Measured properties

As measured, MgO (Fm-3m, NaCl structure, 1673 K) is found to have an electron mobility of 13 cm²/(V s). InP (F-43m, zincblende, low doping, about 1e15 cm-3, 298 K) was studied experimentally, and its electron mobility equals 4600 cm²/(V s). As measured, PbTe (298 K) is found to have an electron mobility of 1800 cm²/(V s). As measured, Ga0.4Al0.6As (film, MBE, Si-doped 1e18 cm-3, approximate value, Hall, 298 K) is found to have an electron mobility of 15 cm²/(V s). InSb (zincblende, drift, 300 K) was studied experimentally, and its electron mobility equals 77000 cm²/(V s). SnO2 (film, 3.1e+20 carriers per cm³, Sb-doped, 500 nm film on fused quartz, Hall) was studied experimentally, and its electron mobility equals 6.6 cm²/(V s). As measured, Sn (semiconducting form, 300 K) is found to have an electron mobility of 1400 cm²/(V s). InN (film, 5e+18 carriers per cm³, n-type, reactively sputtered on glass or NaCl) was studied experimentally, and its electron mobility equals 20 cm²/(V s). AlAs0.08Sb0.92 (film, 1.7e+17 carriers per cm³, n-type, Te-doped, MBE, Hall, 300 K) was studied experimentally, and its electron mobility equals 445 cm²/(V s). As measured, CdTe (highest experimental value, Hall, 77 K) is found to have an electron mobility of 15000 cm²/(V s). As measured, GaN (film, n-type, Mg-implanted 120 keV 1e14 cm-2, annealed 1250 C, residual implantation damage, in the basal plane, Hall) is found to have an electron mobility of 300 cm²/(V s). Fe0.999Pt0.001Si2 (Cmce, polycrystal, 7.4e+19 carriers per cm³, β, n-type, sintered, about 95% dense, Hall, 300 K) was studied experimentally, and its electron mobility equals 0.26 cm²/(V s). Bi12SiO20 (trap-limited, photoexcited, dc field 8.0 kV/cm, drift, 296 K) was studied experimentally, and its electron mobility equals 0.011 cm²/(V s). As measured, CdTe (purest material, drift, 300 K) is found to have an electron mobility of 1050 cm²/(V s). As measured, GaAs (film, n-type, lightly Si-doped, n(300 K) = 5.3e14 cm-3, MOVPE with N2 carrier gas, Hall, 77 K) is found to have an electron mobility of 58340 cm²/(V s). ZnO (298 K) was studied experimentally, and its electron mobility equals 190 cm²/(V s). SiC (6H, maximum, 300 K) was studied experimentally, and its electron mobility equals 360 cm²/(V s). Ge0.07GaN (P63mc, film, 1.6e+16 carriers per cm³, wurtzite, n-type, polycrystalline, sputtered at 100 C, 120 W, Hall) was studied experimentally, and its electron mobility equals 33 cm²/(V s). SiC (P63mc, 6H, n-type, nitrogen concentration about 6e16 cm-3, in the basal plane, Hall, 300 K) was studied experimentally, and its electron mobility equals 330 cm²/(V s). GaAs (7.7e+16 carriers per cm³, n-type, neutron transmutation doped, compensated, annealed 830 C, Hall, 298 K) was studied experimentally, and its electron mobility equals 3960 cm²/(V s). As measured, SiC (P63mc, 4H, along c, 298 K) is found to have an electron mobility of 800 cm²/(V s). As measured, InP (n-type, Hall, 300 K) is found to have an electron mobility of 3600 cm²/(V s). AlAs (weak doping limit, 300 K) was studied experimentally, and its electron mobility equals 280 cm²/(V s). As measured, ZnGa2O4 (Fd-3m, 1.2e+19 carriers per cm³, spinel, n-type, melt-grown, maximum value, Hall, 298 K) is found to have an electron mobility of 107 cm²/(V s). As measured, Bi2Te3 (R-3m, trigonal) is found to have an electron mobility of 1200 cm²/(V s). Ge (highest-quality undoped, 300 K) was studied experimentally, and its electron mobility equals 3900 cm²/(V s). As measured, ZnO (film, 6.3e+14 carriers per cm³, undoped, glow-discharge evaporated) is found to have an electron mobility of 10.4 cm²/(V s). PbTe (polycrystal, 1.2e+19 carriers per cm³, n-type, halogen-doped, hot-pressed, Hall, 298 K) was studied experimentally, and its electron mobility equals 221 cm²/(V s). As measured, In2O3 (film, Ti-doped, RF sputtered) is found to have an electron mobility of 105 cm²/(V s). InAs (pure material) was studied experimentally, and its electron mobility equals 30000 cm²/(V s). As measured, Si (Fd-3m, diamond, lattice mobility, 298 K) is found to have an electron mobility of 1450 cm²/(V s). Si (intrinsic, lattice-limited, 300 K) was studied experimentally, and its electron mobility equals 1500 cm²/(V s).